Values from experiment

| formula | elastic constant C11 [GPa], measured |
|---|---|
| MnF2 (100 K) | 107.5 |
| Fe2SiO4 (fayalite, average of four dynamical data sets, 298 K) | 266 |
| RbF (300 K) | 55.25 |
| KCl (Fm-3m, NaCl structure) | 40.56 |
| Ag3AsS3 (proustite, 298 K) | 59.5 |
| Zn (P63/mmc, hcp, adiabatic, 295 K) | 163.68 |
| Sc (hexagonal, 298 K) | 99.3 |
| Cd (hexagonal, 293 K) | 121 |
| FeS2 (Pa-3, pyrite) | 366 |
| MgO (cubic, 298 K) | 293 |
| BaF2 (Fm-3m, CaF2 type, 295 K) | 89.48 |
| Mo (adiabatic, 298 K) | 440.8 |
| W | 521 |
| KCl (sylvite, 298 K) | 40.5 |
| SmS (Fm-3m, cubic) | 127 |
| GaAs (F-43m, zincblende) | 120 |